Measured properties

Measurements on AlN (film, wurtzite, AlN grown on GaN, strained, with GaN) yield a size of the valence band offset of 0.57 eV.

By experiment, one obtains for GaSe (amorphous Ge on cleaved GaSe, with Ge, Ge's edge is higher) a size of the valence band offset of 0.83 eV.

Measurements on CuInSe2 (polycrystal, Cu-poor film surface, chemical bath deposited CdS, S/Se intermixing, with CdS, CuInSe2's edge is higher) yield a size of the valence band offset of 0.8 eV.

By experiment, one obtains for SiO2 (approximate, gate oxide on Si, with Si, Si's edge is higher) a size of the valence band offset of 4.6 eV.

Measurements on Ga0.51In0.49P (disordered GaInP, with GaAs, 298 K) yield a size of the valence band offset of 0.24 eV.

Measurements on GaAs ((100) face, As-rich GaAs substrate, 14 A epitaxial Ge, with Ge) yield a size of the valence band offset of 0.6 eV.

By experiment, one obtains for Ga2O3 (ZrO2 by ALD, with ZrO2, ZrO2's edge is higher) a size of the valence band offset of 0.3 eV.

Measurements on In0.53Ga0.47As (near 0 K, lattice matched, with InP, In0.53Ga0.47As's edge is higher) yield a size of the valence band offset of 0.36 eV.

Measurements on ZnSe (varies up to 0.15 eV with processing, with GaAs) yield a size of the valence band offset of 0.96 eV.

Measurements on WSe2 (between bilayer and monolayer of the same compound, lateral homojunction, with WSe2) yield a size of the valence band offset of 0.12 eV.

Measurements on CdTe (Ge overlayer on f substrate, with Ge, Ge's edge is higher) yield a size of the valence band offset of 0.85 eV.

By experiment, one obtains for ZnTe (Ge overlayer on f substrate, with Ge, Ge's edge is higher) a size of the valence band offset of 0.95 eV.